{"formula": "Pr0.75Na0.25Mn0.95Fe0.05O3 (powder, orthorhombic perovskite, 298 K)", "source": "experimental", "unit cell": "a = 5.43 Å, b = 5.44 Å, c = 7.69 Å"}
{"formula": "Ca3.2H0.6Si2O7(OH) (killalaite, subcell; weak reflections indicate doubled a and c)", "source": "experimental", "unit cell": "a = 6.81 Å, b = 15.46 Å, c = 6.81 Å"}
{"formula": "YPtGe2 (YIrGe2 type)", "source": "experimental", "unit cell": "a = 4.31 Å, b = 16.29 Å, c = 8.67 Å"}
{"formula": "LiBH4 (orthorhombic, 298 K)", "source": "experimental", "unit cell": "c = 6.8 Å"}
{"formula": "BaSrFe4O8 (P-31m, powder, BaCaFe4O8 type)", "source": "experimental", "unit cell": "a = 5.45 Å, c = 8.1 Å"}
{"formula": "ReO3 (cubic)", "source": "experimental", "unit cell": "a = 3.75 Å"}
{"formula": "LaZn (Pm-3m, B2 (CsCl type))", "source": "experimental", "unit cell": "a = 3.75 Å"}
{"formula": "SnTe (cubic)", "source": "experimental", "unit cell": "a = 6.3 Å"}
{"formula": "C60 (fcc fullerite)", "source": "experimental", "unit cell": "a = 14.17 Å"}
{"formula": "K0.268Na0.561Ca0.171Al1.171Si2.829O8 (triclinic feldspar, K-exchanged natural plagioclase)", "source": "experimental", "unit cell": "a = 8.27 Å, b = 12.89 Å, c = 7.16 Å"}
{"formula": "P (black)", "source": "experimental", "unit cell": "a = 3.31 Å, b = 10.5 Å, c = 4.38 Å"}
{"formula": "InBr3", "source": "experimental", "unit cell": "a = 6.7 Å, b = 11.64 Å, c = 6.63 Å"}